Measured properties

composition, source, vacancy migration energy [eV]
"KCl (cation vacancy, for K)", measured, 0.71
"Li (Im-3m, bcc)", measured, 0.038